Reported measurements

Measurements on SrTiO3 (cubic, 298 K) yield a standard entropy of 108 J/(mol K). By experiment, one obtains for V (298 K) a standard entropy of 29 J/(mol K). Measurements on S (β, monoclinic, 298 K) yield a standard entropy of 33 J/(mol K). By experiment, one obtains for LiClO4(H2O) (298 K) a standard entropy of 155 J/(mol K). Measurements on PbO yield a standard entropy of 69 J/(mol K). Measurements on PbF2 (beta, 298.15 K) yield a standard entropy of 114 J/(mol K). By experiment, one obtains for BaBr2 (orthorhombic, 298 K) a standard entropy of 148 J/(mol K). By experiment, one obtains for B4C (298 K) a standard entropy of 27 J/(mol K). Measurements on KHF2 (298 K) yield a standard entropy of 104 J/(mol K). Measurements on KCN (cubic, 298 K) yield a standard entropy of 128 J/(mol K). Measurements on PbC2O4 (298 K) yield a standard entropy of 146 J/(mol K). Measurements on BaSeO4 (298.15 K) yield a standard entropy of 167 J/(mol K). By experiment, one obtains for Ni3P (298 K) a standard entropy of 106 J/(mol K). By experiment, one obtains for C (hexagonal (α)) a standard entropy of 6 J/(mol K). Measurements on Mg7Si8O22(OH)2 (anthophyllite, 298.15 K) yield a standard entropy of 535 J/(mol K). By experiment, one obtains for Li2O2 (298 K) a standard entropy of 56 J/(mol K).